Experimental results

composition, source, electron–phonon coupling constant
"Nb3Sn (Pm-3n, A15)", experimental, 1.17
"Nb0.1Mo0.9 (bcc, from measured Tc with mu* = 0.13, McMillan)", experimental, 0.36
"Pb (Fm-3m, fcc)", experimental, 1.55
"NbN (film, from electron relaxation time, Debye phonon spectrum assumed, 298 K)", experimental, 0.95
"Mo3Ge (A15, disordered sample, residual resistivity about 45 uohm cm, mu*=0.1, McMillan)", experimental, 0.46
"La0.78Ga0.22 (amorphous, from low-temperature thermopower enhancement)", experimental, 1.1
"Mo (Im-3m, bcc, Coulomb pseudopotential taken as 0.13, McMillan)", experimental, 0.41
"Pb (film, from relaxation rate using literature mean-square phonon frequency, 298 K)", experimental, 1.45
"LiTi2O4 (spinel, from ratio of specific-heat to susceptibility density of states)", experimental, 0.34
"NbC0.83 (Nb6C5 superstructure, ordered, McMillan)", experimental, 0.69
"Zn (P63/mmc, hcp)", experimental, 0.38
"Ga (α, from measured Tc with mu* = 0.13, McMillan)", experimental, 0.4
In (empirical value), experimental, 0.81
"LiTi2O4 (Fd-3m, spinel, from Tc with mu* = 0.13, McMillan)", experimental, 0.68
"Nb3Sn (Pm-3n, A15)", experimental, 1.3
"Nb3Ga (Pm-3n, A-15)", experimental, 1.74